Values from experiment

Q: What longitudinal speed of sound has been measured for Al (plate (bulk) velocity)?
A: 6.4 km/s.

Q: What longitudinal speed of sound has been measured for Cu (along [100], 293 K)?
A: 4.3 km/s.

Q: What longitudinal speed of sound has been measured for Al2O3 (ceramic, 99.5% alumina with aluminosilicate glass, density 3.89 g/cm3)?
A: 11 km/s.

Task: give the experimental result for Al2O3 (R-3c, α-Al2O3, Hill average of single-crystal constants, 300 K).
Answer: longitudinal speed of sound 11 km/s